Experimental results

| formula | bulk modulus [GPa], measured |
|---|---|
| Mg2SiO4 (forsterite) | 128 |
| V (298 K) | 160 |